Laboratory data

compound	size of the conduction band offset (experimental) [eV]
Fe2O3 (film, hematite, with Nb2O5)	0.2
MgO (from measured valence offset and band gaps 7.83 and 0.67 eV, with Ge, MgO's edge is higher)	3.5
Al2O3 (film, ALD film, with Al0.25Ga0.75N, Al2O3's edge is higher)	1.8
SiO2 (amorphous, film, ALD SiO2 on (-201) Ga2O3 crystal, with Ga2O3, SiO2's edge is higher)	3.8
HfO2 (film, n-type GaN, after annealing at 650 C, with GaN)	2.1
In0.52(Al0.75Ga0.25)0.48As (film, with In0.53Ga0.47As, In0.52(Al0.75Ga0.25)0.48As's edge is higher, 77 K)	0.36
ZrO2 (derived from measured valence band offset, with Si, ZrO2's edge is higher)	1.4
Si3N4 (amorphous, film, with SiO2)	1.1
GaAs ((111) face, ZnO on GaAs(111), type II, with ZnO)	0.44
In0.05Ga0.95As (film, strained GaInAs layer on GaAs, with GaAs, GaAs's edge is higher)	0.028
CuInSe2 (amorphous Ge on fractured CuInSe2, staggered gaps, with Ge, Ge's edge is higher)	0.25
Al2O3 (sapphire, MBE GaN on sapphire, with GaN, Al2O3's edge is higher)	3.7
Si (electron barrier from Si conduction band to thin oxide, with SiO2, SiO2's edge is higher)	3.2
SiO2 (amorphous, film, from tunnelling through Ta2O5/SiO2 stack on silicon, positive gate bias, with Si, SiO2's edge is higher)	3
AlSb (with InAs, AlSb's edge is higher)	1.4
AlN (with GaN, along [0001])	1.5
Si (approximate, Si/thermal gate oxide, with SiO2, SiO2's edge is higher)	3.1
Si (approximate value, with SiO2, SiO2's edge is higher)	3.2
HfO2 (ALD HfO2, with Al0.25Ga0.75N, HfO2's edge is higher)	1.1
Si3N4 (film, nominal SiN film, with Al0.3Ga0.7N)	0.7
GaAs (with Gd2O3)	2.1
Cd2SnO4 (film, derived from measured valence band offset and bandgap difference, with ZnS, ZnS's edge is higher)	2.4
ZnSe (average of several measurements, amorphous and crystalline Ge, with Ge, ZnSe's edge is higher)	0.51
Si (with HfO2, HfO2's edge is higher)	2